As measured, Li2B4O7 is found to have a unit cell of a = 9.477 Å. As measured, Zn2SiO4 (R-3, willemite) is found to have a unit cell of a = 13.93 Å, c = 9.31 Å. YBa2(Cu0.95Zn0.05)3O7 (orthorhombic) was studied experimentally, and its unit cell equals a = 3.82 Å, b = 3.885 Å, c = 11.671 Å. As measured, LaOFeAs (P4/nmm, 300 K) is found to have a unit cell of a = 4.033 Å, c = 8.741 Å. Pb2Sr2PrCu3O8 (powder) was studied experimentally, and its unit cell equals a = 5.445 Å, b = 5.484 Å, c = 15.798 Å. Pt (Fm-3m, fcc, 298 K) was studied experimentally, and its unit cell equals a = 3.923 Å. CsMgAsO4(H2O)6 (F-43m) was studied experimentally, and its unit cell equals a = 10.178 Å. As measured, Ba3Al2O6 (Pa-3) is found to have a unit cell of a = 16.48 Å.